When NbN0.91 (Fm-3m, B1, calorimetric) is measured, the Debye temperature is 307 K.
When Al (fcc, at T near the Debye temperature, diffraction) is measured, the Debye temperature is 395 K.
When CsBr is measured, the Debye temperature is 119 K.
When BiCuSeO (elastic) is measured, the Debye temperature is 243 K.